Measured properties

compound, source, electron mobility [cm²/(V s)]
"Si (Fd-3m, diamond cubic, approximate)", lab-measured, 1450
"Ge (n-type, 0.292 ohm cm, Hall factor 3pi/8, Hall, 298 K)", lab-measured, 3050
"InAs (high purity, approximate, 298 K)", lab-measured, 33000
"GaAs (film, 2.1e+16 carriers per cm³, n-type OMCVD epilayer, carriers given as ND-NA, 77 K)", lab-measured, 9210
"HgGa2Se4 (I-4, n-type, rough guide value, 298 K)", lab-measured, 400
"Si (approximate, prefactor of T^-3/2 law at 300 K, drift, 300 K)", lab-measured, 1300
"ZnSe (film, 1.3e+15 carriers per cm³, n-type, epitaxial on semi-insulating GaAs, Hall factor taken as 1, Hall, 300 K)", lab-measured, 390
"InSb (purest material available, drift, 300 K)", lab-measured, 80000
"InSb (majority carrier, lightly doped, 300 K)", lab-measured, 80000
"CdSe (near-intrinsic impurity level, 300 K)", lab-measured, 800
"In2Te3 (β, after quenching from 823 K, Hall, 298 K)", lab-measured, 28
"Ga2O3 (C2/m, film, 1e+17 carriers per cm³, β, Si-doped, MOCVD on (010) Ga2O3)", lab-measured, 130
"SnO2 (film, 1e+20 carriers per cm³, In-doped, solution-grown, vacuum-annealed, grain-boundary limited)", lab-measured, 3
"Si (approximate value, 300 K)", lab-measured, 1500
"CdIn2S4 (2.7e+13 carriers per cm³, grown from melt with S excess, Hall, 120 K)", lab-measured, 25
"Ge (film, epitaxial film 1 um thick, 300 K)", lab-measured, 600
"TiO2 (P42/mnm, rutile, approximate, Hall, 298 K)", lab-measured, 0.4
"Hg0.6Cd0.4Te (1e+15 carriers per cm³, n-type, low temperature, approximate)", lab-measured, 10000
"InAs (bulk, undoped, 298 K)", lab-measured, 40000
"Si (Fd-3m, diamond, undoped, 300 K)", lab-measured, 1500
"CoSb3 (2.2e+17 carriers per cm³, skutterudite, n-type, undoped, Hall, 298 K)", lab-measured, 290
"Ga0.47In0.53As (1.5e+16 carriers per cm³, Hall, 300 K)", lab-measured, 10400
Na0.48WO3, lab-measured, 11
"Ga0.47In0.53As (film, undoped n-type, MBE-grown on InP, highest reported, Hall, 300 K)", lab-measured, 8800